KAlSi3O8 (at 589 nm, orthoclase, middle principal value) by measurement -> refractive index 1.523